Reported measurements

- TiO (Fm-3m, cubic ordered Ti90O90, vacancy-ordered superstructure): unit cell (experimental) a = 12.54 Å
- CdSb: unit cell (experimental) a = 6.458 Å, b = 8.236 Å, c = 8.509 Å
- Mn0.2Ge0.8Te (Fm-3m, NaCl type): unit cell (experimental) a = 5.93 Å
- RuPSe (arsenopyrite type, 298 K): unit cell (experimental) c = 5.989 Å
- NaCa3(CO3)2F3(H2O) (P32, sheldrickite): unit cell (experimental) a = 6.726 Å, c = 15.044 Å
- CuH (P63mc, wurtzite): unit cell (experimental) a = 2.89 Å, c = 4.61 Å
- Co4(OH)6SO4(H2O)4 (blue cobalt hydroxysulfate IIα, disordered double-layer structure, disordered layers): unit cell (experimental) a = 3.13 Å
- Cs2VOCl5 (Fm-3m, K2PtCl6 type): unit cell (experimental) a = 10.14 Å
- CeCo3H4.4 (R-3m, PuNi3 type): unit cell (experimental) a = 4.961 Å, c = 32.69 Å
- NaMnFeAl(PO4)3 (rosemaryite): unit cell (experimental) a = 11.977 Å, b = 12.388 Å, c = 6.32 Å
- CuRh2O4 (tetragonally distorted spinel): unit cell (experimental) a = 8.702 Å, c = 7.914 Å
- Bi1.5ZnNb1.5O7 (Fd-3m, cubic pyrochlore (α-BZN)): unit cell (experimental) a = 10.556 Å
- Al4Cr (P63/mmc, μ, hexagonal): unit cell (experimental) a = 20 Å
- CaSO4 (anhydrite): unit cell (experimental) a = 6.998 Å, b = 6.245 Å, c = 7.006 Å
- Ba(Tl0.5Ta0.5)O3 (perovskite, (NH4)3FeF6 structure): unit cell (experimental) a = 8.42 Å
- Ni5.33Nb0.67B2O10: unit cell (experimental) a = 10.507 Å, b = 6.162 Å, c = 21.657 Å